Experiments find that Fe (from low-temperature specific heat, calorimetric) has a Debye temperature of 445 K. Experiments find that Na (from data near half the Debye temperature, calorimetric) has a Debye temperature of 150 K. Experiment gives O2 (solid, from heat capacity at T near half the Debye temperature, calorimetric) a Debye temperature of 90 K. Experiment gives Ba8Cd7.6Ge38.4 (diffraction) a Debye temperature of 251 K.